Measured properties

compound	magnetic order (experimental)
GeFe2O4 (normal spinel)	antiferromagnetic
Sm0.5Ca0.5Mn0.8Co0.2O3	ferrimagnetic
CrF3 (canted, weak ferromagnet)	antiferromagnetic
Ca2MnWO6	antiferromagnetic
EuSr5C60 (polycrystal, bcc)	ferromagnetic
LuMnO3 (orthorhombic perovskite, E-type)	antiferromagnetic
V2O3 (low-temperature semiconductor phase, doped with 1% Fe2O3)	antiferromagnetic
DyAu2Si2	antiferromagnetic
FeO (cubic (fcc))	antiferromagnetic
CoCO3 (rhombohedral, with weak ferromagnetism)	antiferromagnetic
MnFeF5(H2O)2 (inverse weberite, frustrated, noncollinear)	ferrimagnetic
K0.8Na0.2Fe(MoO4)2	antiferromagnetic
MnSb	ferromagnetic
CuCr2Te3I (spinel)	ferromagnetic
Gd2(SO4)3(H2O)8	antiferromagnetic
Pr0.6Ca0.4MnO3 (pseudo-CE-type, spins canted along c)	antiferromagnetic